Measured properties

| compound | unit cell, experimental |
|---|---|
| EuMnO3 (GdFeO3 type, Pbnm setting) | a = 5.344 Å, b = 5.836 Å, c = 7.462 Å |
| SmCo4B4 (P42/n, cell with tripled c, 298 K) | a = 7.038 Å, c = 11.437 Å |
| Ni50Mn37Sb13 (martensite) | a = 4.305 Å, b = 2.885 Å, c = 8.407 Å |
| LiMoO2AsO4 (powder, non-standard setting Pn2_1a) | a = 9.379 Å, b = 8.911 Å, c = 4.904 Å |
| TiH2 (ε, face-centred tetragonal, face-centred tetragonal cell, cathodically formed hydride layer) | a = 4.44 Å |
| Ce (Fm-3m, fcc, 293 K) | a = 5.162 Å |
| ScIr3C (Pm-3m, filled Cu3Au type, slightly carbon-deficient ScIr3C1-x, in equilibrium with ScIr2 and C) | a = 3.994 Å |
| Cu2Ba6FeSn4S16 (cubic) | a = 14.526 Å |
| B (tetragonal-III) | a = 10.12 Å, c = 14.14 Å |
| TlMnCl3 (Pm-3m, G0, cubic perovskite, 300 K) | a = 5.004 Å |
| YO(OH) (monoclinic) | a = 5.92 Å, b = 3.63 Å, c = 4.29 Å |
| NH4B5O6(OH)4 (larderellite) | a = 11.63 Å, b = 7.615 Å, c = 9.447 Å |
| FeCe4S7 (P63, hexagonal) | a = 10.202 Å, c = 5.657 Å |
| La0.2Sr0.8TiO3 (R-3c, powder, rhombohedral perovskite, hexagonal axes, 298 K) | a = 5.536 Å, c = 13.538 Å |
| Cu2(UO2)2V2O8(OH)2(H2O)6 (sengierite) | a = 10.599 Å, c = 10.085 Å |
| Cu2(PO4)(OH) (libethenite) | a = 8.071 Å, b = 8.403 Å, c = 5.898 Å |
| Bi2Te3 (trigonal) | a = 4.38 Å |
| CaLu2O4 (CaFe2O4 type) | a = 9.731 Å, b = 3.304 Å, c = 11.573 Å |
| LaI3 (PuBr3 type) | a = 4.37 Å, b = 14.01 Å, c = 10.04 Å |
| InN (300 K) | a = 3.533 Å, c = 5.693 Å |
| Cu5Cd8 (gamma brass type) | a = 9.659 Å |
| Fe2C (η) | a = 4.7 Å, b = 4.32 Å, c = 2.83 Å |
| Sr2AlTaO6 (Fm-3m, double perovskite) | a = 7.791 Å |
| Cd2TiWO7 (Fd-3m) | a = 10.191 Å |